Measured properties

Researchers measured Al22.667O28N4 (nominal composition, x typically 1, 300 K) and found that its heat capacity is 858 J/(mol K).

Researchers measured Se (grey, 298 K) and found that its heat capacity is 25 J/(mol K).

Researchers measured Sb (room temperature or 0-100 C mean) and found that its heat capacity is 26 J/(mol K).

When P (red, 273 K) is measured, the heat capacity is 21 J/(mol K).